PbMoO4 (293 K) by measurement -> elastic constant C16 15.8 GPa